Experimental results

Measurements on Fe0.45Pd0.55 (P4/mmm, L1_0, ordered) yield a Curie temperature of 670 K.
By experiment, one obtains for Gd a Curie temperature of 295 K.
Measurements on Gd2Fe16Nb (powder, arc-melted, unmilled; nominal composition, secondary Fe and NbFe2 present) yield a Curie temperature of 510 K.
By experiment, one obtains for Dy (antiferromagnetic above this, up to the Néel temperature) a Curie temperature of 88 K.